Measured properties

Q: What unit cell has been measured for Y3Ba8Cu11O24?
A: a = 3.814 Å, b = 3.885 Å, c = 42.699 Å.

Task: give the experimental result for YCoFe3B (P6/mmm, CeCo4B type, 298 K).
Answer: unit cell a = 5.071 Å, c = 6.973 Å